Measured properties

formula, source, density [g/cm³]
Ga4SnSe7 (monoclinic), lab-measured, 5.009
"MoSi2 (tetragonal, theoretical density)", lab-measured, 6.27
"BaAl2Si3O10(H2O)4 (edingtonite, orthorhombic, natural mineral, Staré Ransko, minor Na, K, Mg)", lab-measured, 2.75
"Na3Bi (P63/mmc, hexagonal, calculated (X-ray) density)", lab-measured, 3.7
"NaAlSi2O6 (jadeite, specific gravity, approximate, natural gem material)", lab-measured, 3.32
"PrB6 (Pm-3m, cubic, CsCl type)", lab-measured, 4.85
Nd2(SO4)3 (C2/c), lab-measured, 3.96
"Hg0.8Tl0.2Ba2Ca2Cu3O8 (ceramic, Hg-1223, tetragonal, X-ray density, nominal composition, excess oxygen)", lab-measured, 6.226